composition & method & Knoop hardness [kgf/mm²] \\
\hline
Al23O27N5 (ceramic, ALON, cubic, 293 K) & experiment & 1970 \\
MgF2 (tetragonal) & experiment & 430 \\
Bi2Te3 (R-3m, trigonal, layered) & experiment & 155 \\
BeO (ceramic, dense ceramic) & experiment & 1500 \\
Y2O3 (ceramic, cubic, doped with 0.1 m% ThO2, 25 g load, within grains, density 5.00 g/cm3) & experiment & 510 \\
SiO2 (amorphous, synthetic fused silica) & experiment & 650 \\
Al2SiO4F2 (topaz) & experiment & 1350 \\
MoS2 (molybdenite) & experiment & 12 \\
ZnSe (Irtran-4) & experiment & 150 \\
ZnTe (F-43m, zincblende, 300 K) & experiment & 130 \\
UB4 (tetragonal) & experiment & 2500 \\
SiC (black SiC, 100 g load) & experiment & 2960 \\